{"formula": "ZnMn2O4 (at 589 nm, middle principal value)", "source": "measured", "refractive index": 2.4}